Values from experiment

According to lab measurements, Cu ((100) face, surface free energy, in O2 atmosphere, 1200 K) has a surface energy of 0.97 J/m².

In the laboratory, LiF ((100) face, low temperature) shows a surface energy of 0.34 J/m².

According to lab measurements, CaF2 (fracture surface energy, in liquid nitrogen, 77 K) has a surface energy of 0.5 J/m².

According to lab measurements, GaAs ((111) face, 1511 K) has a surface energy of 0.5 J/m².